U3Sn5 (298 K) by measurement -> standard entropy 397.5 J/(mol K)
CdTe (F-43m, 298.15 K) by measurement -> standard entropy 92.89 J/(mol K)